{"formula": "UGaNi (polycrystal, modified Curie-Weiss fit, for U)", "source": "measured", "effective paramagnetic moment [μB]": 2.7}
{"formula": "Dy2O3 (body-centered cubic, for Dy)", "source": "measured", "effective paramagnetic moment [μB]": 10}
{"formula": "Y0.9Er0.1Rh4B4 (for Er)", "source": "measured", "effective paramagnetic moment [μB]": 9.8}
{"formula": "Nd (for Nd)", "source": "measured", "effective paramagnetic moment [μB]": 3.4}
{"formula": "Au0.88Fe0.12 (quenched, fit just above T0, enhanced by superparamagnetic clustering, for Fe)", "source": "measured", "effective paramagnetic moment [μB]": 11}
{"formula": "PrCo2Si2 (I4/mmm, for Pr)", "source": "measured", "effective paramagnetic moment [μB]": 3.7}
{"formula": "NiS (P63/mmc, NiAs type, for Ni)", "source": "measured", "effective paramagnetic moment [μB]": 2.7}
{"formula": "LaSrNiO4 (for Ni, 100 to 300 K)", "source": "measured", "effective paramagnetic moment [μB]": 3.5}
{"formula": "La4Ba2Cu2O10 (P4/mbm, ceramic, La 422-phase, tetragonal, sample contains a few impurity phases, for Cu)", "source": "measured", "effective paramagnetic moment [μB]": 1.5}
{"formula": "Na2CrF4 (for Cr, 300 K)", "source": "measured", "effective paramagnetic moment [μB]": 4.8}
{"formula": "BiCr0.9Ga0.1O3 (C2/c, for Cr, 250 to 400 K)", "source": "measured", "effective paramagnetic moment [μB]": 4.1}
{"formula": "Ba2PrBi0.8Sb0.2O6 (polycrystal, Curie-Weiss fit above 200 K, 1 T, for Pr)", "source": "measured", "effective paramagnetic moment [μB]": 3.1}
{"formula": "Rb2V(SO4)2(H2O)6 (Tutton salt, temperature independent, for V)", "source": "measured", "effective paramagnetic moment [μB]": 3.8}
{"formula": "K3CoF6 (high spin, for Co)", "source": "measured", "effective paramagnetic moment [μB]": 5.5}
{"formula": "GdSn3 (Pm-3m, Cu3Au type, for Gd)", "source": "measured", "effective paramagnetic moment [μB]": 8}
{"formula": "Yb14MnBi11 (I41/acd, powder, Ca14AlSb11 type, for Mn)", "source": "measured", "effective paramagnetic moment [μB]": 4.9}